The accepted value for the band gap of CaSiN2 (orthorhombic) is 4.16 eV. Nb2N is a metallic conductor, and has no band gap.